Researchers measured FeZn13 (monoclinic) and found that its density is 7.18 g/cm³.
When AlO(OH) (Pnma, diaspore, calculated from X-ray cell) is measured, the density is 3.38 g/cm³.
Researchers measured Sb2O3 (senarmontite) and found that its density is 5.58 g/cm³.
When VN (face-centred cubic) is measured, the density is 6.1 g/cm³.